Reported measurements

Q: What Curie-Weiss temperature has been measured for UPdIn (P-62m, Fe2P type, Curie-Weiss fit above 100 K, along a)?
A: -74 K.

Q: What Curie-Weiss temperature has been measured for Tb2Ti2O7 (Fd-3m, pyrochlore, including crystal-field contribution)?
A: -19 K.

Task: give the experimental result for Fe2F5(H2O)7 (fit from 20 K to RT).
Answer: Curie-Weiss temperature -5 K

Task: give the experimental result for Dy0.4Er0.6Al2.
Answer: Curie-Weiss temperature 33 K